Values from experiment

According to lab measurements, HfH2 has a formation enthalpy of -132 kJ/mol.
In the laboratory, Na2CrO4 (orthorhombic, 298 K) shows a formation enthalpy of -1329 kJ/mol.
In the laboratory, LiAlSi2O6 (α-spodumene, 298.15 K) shows a formation enthalpy of -3053.5 kJ/mol.
According to lab measurements, YbCl2 (orthorhombic) has a formation enthalpy of -772 kJ/mol.
According to lab measurements, Pb2SO5 (298 K) has a formation enthalpy of -1182 kJ/mol.
According to lab measurements, LiCl(H2O)3 (298 K) has a formation enthalpy of -1311.3 kJ/mol.
In the laboratory, NaH (298 K) shows a formation enthalpy of -56.34 kJ/mol.
According to lab measurements, NbCl3 (Nb3Cl8 type) has a formation enthalpy of -586 kJ/mol.
In the laboratory, MnCl2 (298 K) shows a formation enthalpy of -481.3 kJ/mol.
According to lab measurements, Co(NH3)5ClBr2 has a formation enthalpy of -977.8 kJ/mol.
According to lab measurements, Al0.4Fe0.6 (β', 298 K) has a formation enthalpy of -19.98 kJ/mol.
In the laboratory, TiB (298 K) shows a formation enthalpy of -160.2 kJ/mol.
According to lab measurements, NaBr (298 K) has a formation enthalpy of -361.7 kJ/mol.
In the laboratory, NiO (298 K) shows a formation enthalpy of -239.9 kJ/mol.
In the laboratory, PbAu2 (Fd-3m, MgCu2 type (C15), 298 K) shows a formation enthalpy of -1.2 kJ/mol.
According to lab measurements, SrSe (powder, 298.15 K) has a formation enthalpy of -395.8 kJ/mol.
According to lab measurements, Al4C3 (hexagonal, 298 K) has a formation enthalpy of -209.2 kJ/mol.
According to lab measurements, CoSb2 (298 K) has a formation enthalpy of -54 kJ/mol.
According to lab measurements, MgSO3(H2O)3 (298 K) has a formation enthalpy of -1930.8 kJ/mol.
According to lab measurements, K4Fe(CN)6(H2O)3 (298 K) has a formation enthalpy of -1467 kJ/mol.
In the laboratory, PbS (298 K) shows a formation enthalpy of -98.3 kJ/mol.
According to lab measurements, TiO2 (298 K) has a formation enthalpy of -944.6 kJ/mol.
According to lab measurements, FeBr2 (298 K) has a formation enthalpy of -247.4 kJ/mol.
In the laboratory, K3Sc(SO4)3 shows a formation enthalpy of -4019 kJ/mol.
In the laboratory, ZrB2 (P6/mmm, AlB2 type, 298 K) shows a formation enthalpy of -322.14 kJ/mol.
According to lab measurements, Yb2(SeO3)3(H2O)8 (amorphous, octahydrate, water content assumed, 298 K) has a formation enthalpy of -5114.6 kJ/mol.
In the laboratory, NbFe2 (P63/mmc, C14) shows a formation enthalpy of -61.4 kJ/mol.
According to lab measurements, IrS2 has a formation enthalpy of -138 kJ/mol.
According to lab measurements, NaOCN (cyanate) has a formation enthalpy of -405.39 kJ/mol.
In the laboratory, CuSeO3 (298.15 K) shows a formation enthalpy of -386.9 kJ/mol.
According to lab measurements, WO2Cl2 (298 K) has a formation enthalpy of -836 kJ/mol.
According to lab measurements, Fe3O4 has a formation enthalpy of -1113 kJ/mol.